{"formula": "Ho2Ru2O7 (Fd-3m, pyrochlore, below 1.4 K, for Ho)", "source": "experimental", "ordered moment [μB]": 6.3}